Measured properties

Ta (polycrystal, recrystallised sheet, 99.95% pure) | experimental | Vickers hardness 90 kgf/mm²
CrB (load 0.05 kgf) | experimental | Vickers hardness 2140 kgf/mm²
B4C (100 g load, 298 K) | experimental | Vickers hardness 4200 kgf/mm²
Sn (body-centred tetragonal) | experimental | Vickers hardness 5.2 kgf/mm²
Pt0.9785Ta0.0215 (polycrystal, solution treated and water quenched) | experimental | Vickers hardness 125 kgf/mm²
V0.927Ga0.073 (polycrystal, as melted, 41 ppm C) | experimental | Vickers hardness 177 kgf/mm²
Mg70Ca10Al20 (amorphous, melt-spun ribbon) | experimental | Vickers hardness 199 kgf/mm²
Os (cph, annealed) | experimental | Vickers hardness 350 kgf/mm²
Ni9Sb2S8 (P4/mmm, tučekite, 20 g load, natural mineral with minor Fe, Co) | experimental | Vickers hardness 718 kgf/mm²
Tb ((10-10) face, prismatic face) | experimental | Vickers hardness 30 kgf/mm²
W (bcc, HV 30, 1073 K) | experimental | Vickers hardness 190 kgf/mm²
CuS (covellite, natural mineral, mean of reported values) | experimental | Vickers hardness 82 kgf/mm²
Ti2ZrHf0.5VNb0.5Al (polycrystal, B2, as-cast, 298 K) | experimental | Vickers hardness 460 kgf/mm²
Ir (polycrystal, 99.93% pure, vacuum annealed 1.5 h at 2000 C, 473 K) | experimental | Vickers hardness 161 kgf/mm²
Nb0.9947Rh0.0053 (300 K) | experimental | Vickers hardness 106 kgf/mm²